## Cu2O (n = 1 ground state, yellow exciton)
Measured results
exciton binding energy: 150 meV

## CuGaSe2 (I-42d, chalcopyrite)
Measured results
exciton binding energy: 13 meV